Experimental results

- Y (along c, 600 K): linear thermal expansion coefficient (measured) 19.7 10⁻⁶/K